Experiment gives HgTe (F-43m, zincblende, E(Γ6) - E(Γ8), semimetal, 4.2 K) a gap (negative if inverted) of -0.3 eV.
Experiments find that HgSe (F-43m, zincblende) has a gap (negative if inverted) of -0.22 eV.
Experiments find that HgTe (cubic) has a gap (negative if inverted) of -0.15 eV.
Experiment gives HgSe (semimetal) a gap (negative if inverted) of -0.06 eV.
Experiment gives HgTe (semimetal) a gap (negative if inverted) of -0.11 eV.